Values from experiment

Measurements on Fe2Al4Si5O18 (sekaninaite, orthorhombic) yield a density of 2.77 g/cm³. By experiment, one obtains for ZrO2 (ceramic, given as specific gravity) a density of 5.9 g/cm³. By experiment, one obtains for Co(NH3)6Cl3 (298 K) a density of 1.71 g/cm³. Measurements on Tl4S3 (P21/c, monoclinic) yield a density of 7.8 g/cm³. By experiment, one obtains for NiAl (Pm-3m, B2) a density of 5.9 g/cm³. By experiment, one obtains for Na0.6Ca0.4Al1.4Si2.6O8 (andesine, from specific gravity) a density of 2.67 g/cm³. By experiment, one obtains for Mn(OH)2 (pyrochroite, given as specific gravity) a density of 3.258 g/cm³. By experiment, one obtains for Si3N4 (ceramic, hot-pressed, typical value) a density of 3.19 g/cm³. Measurements on SnI2 (298 K) yield a density of 5.28 g/cm³. By experiment, one obtains for Ru (theoretical full density) a density of 12.37 g/cm³. Measurements on H2O (ice V, high-pressure phase at atmospheric pressure, 100 K) yield a density of 1.23 g/cm³. Measurements on PbF2 yield a density of 8.2 g/cm³. Measurements on Ru (293 K) yield a density of 12.32 g/cm³. Measurements on Pr (hexagonal, 293 K) yield a density of 6.78 g/cm³. By experiment, one obtains for CaSiO3 (P21, parawollastonite, 298 K) a density of 2.915 g/cm³. By experiment, one obtains for NaAlSi3O8 (high albite) a density of 2.62 g/cm³.